Experimental results

- Zn0.999981Mn0.000019 (polycrystal, 19 ppm Mn, cold-rolled, fit from 2.7 K): Curie-Weiss temperature (lab-measured) -1 K
- Rh2MnIn (B2 (disordered Heusler)): Curie-Weiss temperature (lab-measured) 81 K
- NiCl2(H2O)6 (monoclinic): Curie-Weiss temperature (lab-measured) -7 K
- MnI2 (polycrystal): Curie-Weiss temperature (lab-measured) -4 K